Laboratory data

As measured, BaTi4O9 (ceramic, at 1 MHz, 358 K) is found to have a static permittivity of 34.

As measured, Si2N2O (ceramic, sintered with lithium oxide additive) is found to have a static permittivity of 6.1.

TiO2 (film, vacuum evaporated film) was studied experimentally, and its static permittivity equals 100.

As measured, TlNO3 (at 27-37 GHz) is found to have a static permittivity of 13.5.

As measured, BeAl2O4 (chrysoberyl) is found to have a static permittivity of 8.93.

As measured, KSr2Nb5O15 (single domain, at 15 kHz, 11 mol% K2O, 40 SrO, 49 Nb2O5, along c, 295 K) is found to have a static permittivity of 490.

MnFe2O4 (polycrystal, 298 K) was studied experimentally, and its static permittivity equals 9.3.

Al2O3 (ceramic, 99.5% purity, approximate, microwave) was studied experimentally, and its static permittivity equals 10.

As measured, Bi6Zn2Ta4O21 (ceramic, H-BZT, high-temperature β, monoclinic zirconolite type, at 6.3 GHz) is found to have a static permittivity of 63.6.

LiNbO3 (unclamped, congruent, 1.5 mol% ZrO2, along a, 298 K) was studied experimentally, and its static permittivity equals 83.

Ba4Sm1.8667Nd7.4667Ti17.1Sn0.9O54 (ceramic, at 3.9 GHz) was studied experimentally, and its static permittivity equals 80.

AlSb (zincblende) was studied experimentally, and its static permittivity equals 11.

KNbO3 (orthorhombic perovskite, clamped, polar axis, along c, 295 K) was studied experimentally, and its static permittivity equals 24.

LaAlO3 was studied experimentally, and its static permittivity equals 21.9.

BaTiO3 (ceramic, laminate, 0.103 mol% Nd, 0.10 wt% MnO, 0.1 wt% SiO2 added) was studied experimentally, and its static permittivity equals 2223.

Si was studied experimentally, and its static permittivity equals 11.75.